{"formula": "MgKH(CO3)2(H2O)4 (at 589 nm, triclinic, least principal value)", "source": "lab-measured", "refractive index": 1.43}
{"formula": "FeTa2O6 (at 589 nm, tantalite, natural mineral, greatest principal value)", "source": "lab-measured", "refractive index": 2.43}